- Ru ((001) face, initial heat, for (CH3)2CO): heat of adsorption (measured) 16 kcal/mol
- Pt ((111) face, initial heat of chemisorption, for CO): heat of adsorption (measured) 32 kcal/mol
- Fe (film, initial heat, low coverage, evaporated film, for CO2): heat of adsorption (measured) 68 kcal/mol
- Pt ((111) face, atomic adsorption, per adatom relative to free atom, for O): heat of adsorption (measured) 85 kcal/mol
- Fe (chemisorption, for H2): heat of adsorption (measured) 32 kcal/mol
- Rh (film, for H2, 298 K): heat of adsorption (measured) 28 kcal/mol
- W (for C2H4): heat of adsorption (measured) 102 kcal/mol
- Nb (film, initial heat, low coverage, evaporated film, for CO): heat of adsorption (measured) 132 kcal/mol